composition	elastic constant C13 (experimental) [GPa]
CaMg(SiO3)2 (monoclinic, monoclinic, unique axis along z)	84
H2O (ice I, 257 K)	5.9
Be (P63/mmc, hcp, 298 K)	14
Mg1.8Fe0.2SiO4 (olivine, isothermal, 298 K)	71
Ti (P63/mmc, hcp, 4 K)	68
Zr (P63/mmc, alpha, hcp, adiabatic, 292.85 K)	65
InSe	30
In	42
Te (trigonal, 298 K)	25
Dy	22
HIO3 (orthorhombic, 298 K)	12
Mg (hexagonal, 298 K)	22
PbMoO4 (wulfenite, 298 K)	51
LiNbO3 (trigonal, constant electric field)	75
ZnO (300 K)	106
SrSO4 (celestite, 298 K)	60